{"formula": "CuBr (α, 758 K)", "source": "experimental", "unit cell": "a = 4.59 Å"}
{"formula": "BiAl3(PO4)2(OH)6 (waylandite)", "source": "experimental", "unit cell": "c = 16.18 Å"}
{"formula": "PdS2 (orthorhombic)", "source": "experimental", "unit cell": "b = 7.53 Å, c = 5.46 Å"}
{"formula": "MnSe (Fm-3m, α, NaCl type, 298 K)", "source": "experimental", "unit cell": "a = 5.46 Å"}
{"formula": "Co3Sn2S2 (rhombohedral)", "source": "experimental", "unit cell": "a = 5.37 Å"}
{"formula": "PrOFeAs (orthorhombic, 5 K)", "source": "experimental", "unit cell": "a = 5.64 Å, b = 5.61 Å, c = 8.6 Å"}
{"formula": "YbAlO3 (GdFeO3 type, Pbnm)", "source": "experimental", "unit cell": "a = 5.12 Å, b = 5.33 Å, c = 7.31 Å"}
{"formula": "TiO2 (I41/amd, film, anatase, sol-gel, annealed at 573 K)", "source": "experimental", "unit cell": "a = 3.8 Å, c = 9.57 Å"}
{"formula": "Co0.5Fe0.5As2 (safflorite, marcasite type, 299 K)", "source": "experimental", "unit cell": "a = 5.23 Å, b = 5.95 Å, c = 2.96 Å"}
{"formula": "Mo4P3 (Mo4P3 type, oP56)", "source": "experimental", "unit cell": "a = 12.43 Å, b = 3.16 Å, c = 20.44 Å"}
{"formula": "RbAl(SO4)2(H2O)12 (Pa-3, H4_13 (alum))", "source": "experimental", "unit cell": "a = 12.22 Å"}
{"formula": "Ag2CdSnSe4 (orthorhombic)", "source": "experimental", "unit cell": "a = 4.26 Å"}
{"formula": "Se4S2N4(SbF6)2 (295 K)", "source": "experimental", "unit cell": "a = 10.62 Å, b = 16.52 Å, c = 9.87 Å"}
{"formula": "Ag2CdSnSe4 (orthorhombic)", "source": "experimental", "unit cell": "a = 4.26 Å"}
{"formula": "Ar (P63/mmc, β, hcp, solid, below -189.40 C)", "source": "experimental", "unit cell": "a = 3.76 Å, c = 6.14 Å"}
{"formula": "ReBe22 (Fd-3m, ReBe22 type)", "source": "experimental", "unit cell": "a = 11.54 Å"}